Laboratory data

| composition | resistivity [μΩ cm], measured |
|---|---|
| Ce (γ (fcc), 298 K) | 74.4 |
| KC8 (conductivity, first-stage graphite intercalation compound, along c) | 515 |
| Ni (polycrystal, annealed) | 7 |
| Mo (bcc, bulk) | 5.5 |